Reported measurements

compound	size of the valence band offset (measured) [eV]
Zn0.94Ge0.94Ga0.12N2 (film, with GaN, Zn0.94Ge0.94Ga0.12N2's edge is higher)	1.3
AlN (film, AlN/GaN growth order, on SiC or Al2O3, with GaN, GaN's edge is higher)	0.8
ZrO2 (film, SiO2 buffer layer at interface, after postannealing, with Si, Si's edge is higher)	3
PbTe (film, superlattice, derived from fitted carrier densities, with PbS, PbS's edge is higher)	0.32
Sn (α, approximate, (110) and (100) CdTe substrates, with CdTe)	1.1
Ge (with InP)	0.64
GaAs (with InAs, InAs's edge is higher)	0.15
Si ((100) face, ultrathin oxide, 1000 C dry oxidation, with SiO2, Si's edge is higher)	4.5
Ge (with Si)	0.21
Si (approximate, with SiO2, Si's edge is higher)	4.6
GaAs (with Ge)	0.56
(Al0.50Ga0.50)2O3 (film, Al2O3 deposited by ALD, with Al2O3, (Al0.50Ga0.50)2O3's edge is higher)	0.33